{"formula": "Na (polycrystal, for K, 273 to 364 K)", "source": "measured", "activation energy of diffusion [kcal/mol]": 8.43}
{"formula": "SiO2 (quartz, for Na, along c, 873 to 1073 K)", "source": "measured", "activation energy of diffusion [kcal/mol]": 11.5}
{"formula": "Cu (bulk (lattice) diffusion, for Cr)", "source": "measured", "activation energy of diffusion [kcal/mol]": 53.5}
{"formula": "Cu0.69Be0.31 (β, partial diffusion coefficient, composition approximate, for Be, 923 to 1113 K)", "source": "measured", "activation energy of diffusion [kcal/mol]": 29}
{"formula": "Au0.49Zn0.51 (β′ (ordered), for Zn, 701 to 923 K)", "source": "measured", "activation energy of diffusion [kcal/mol]": 27.5}
{"formula": "Fe0.9533Mn0.0467 (polycrystal, fcc, for Ni)", "source": "measured", "activation energy of diffusion [kcal/mol]": 64.61}
{"formula": "KAlSi2O6 (leucite, anhydrous, gas exchange, for O)", "source": "measured", "activation energy of diffusion [kcal/mol]": 14}
{"formula": "Ti (polycrystal, β, low-energy term of two-exponential fit, for V, 1173 to 1813 K)", "source": "measured", "activation energy of diffusion [kcal/mol]": 34.7}
{"formula": "V (polycrystal, for Fe, 1233 to 1623 K)", "source": "measured", "activation energy of diffusion [kcal/mol]": 71}
{"formula": "Pr (polycrystal, β, for Pr, 1073 to 1173 K)", "source": "measured", "activation energy of diffusion [kcal/mol]": 29.4}
{"formula": "Zr0.947Ta0.053 (for Zr, 1173 to 1473 K)", "source": "measured", "activation energy of diffusion [kcal/mol]": 30.5}
{"formula": "ZnFe2O4 (spinel, for Fe)", "source": "measured", "activation energy of diffusion [kcal/mol]": 82}